Reported measurements

Measurements on InSb (F-43m, zincblende, direct, 4 K) yield a band gap of 0.23 eV. Measurements on ZnTe (298 K) yield a band gap of 2.35 eV. Measurements on TiO2 (film, undoped) yield a band gap of 3.2 eV. By experiment, one obtains for ZnRh2O4 (normal spinel, approximate value, ligand-field gap) a band gap of 2.1 eV. By experiment, one obtains for YNbO4 a band gap of 4.1 eV. Measurements on ZnTe (direct, 80 K) yield a band gap of 2.37 eV. By experiment, one obtains for CuGaSe2 (chalcopyrite) a band gap of 1.66 eV. Measurements on InAs (F-43m, zinc blende) yield a band gap of 0.35 eV. Measurements on InP (0 K) yield a band gap of 1.42 eV. Measurements on WS2 (2H, indirect, bulk) yield a band gap of 1.4 eV. By experiment, one obtains for Cu2CdSnS4 (tetragonal) a band gap of 1.4 eV. By experiment, one obtains for AlAs (indirect, extrapolated to 0 K, 0 K) a band gap of 2.24 eV. Measurements on MnO2 (α) yield a band gap of 1.3 eV. By experiment, one obtains for PdS (approximate, n-type) a band gap of 1.6 eV. By experiment, one obtains for GaP (F-43m, zincblende, 300 K) a band gap of 2.26 eV. By experiment, one obtains for Ga0.6In0.4P (film, approximate, 30-35 nm film made by In ion implantation into GaP(111) and annealing) a band gap of 1.85 eV. Measurements on Si2Te3 (P31c, hexagonal) yield a band gap of 1.89 eV. Measurements on CdFe2O4 yield a band gap of 2.3 eV. Measurements on LaCoO3 (perovskite, low-spin state, t2g to eg gap) yield a band gap of 0.5 eV. By experiment, one obtains for Si0.55N0.45 (amorphous, film, plasma-deposited from SiH4 and NH3) a band gap of 2.7 eV. Measurements on GaP (300 K) yield a band gap of 2.24 eV. Measurements on AgBiS2 yield a band gap of 1.2 eV. By experiment, one obtains for Ga0.5In0.5P a band gap of 1.98 eV. By experiment, one obtains for GaAs (film, exciton feature at the band edge, GaAs in a PIN GaAs/AlGaAs structure, electroreflectance, 77 K) a band gap of 1.5 eV.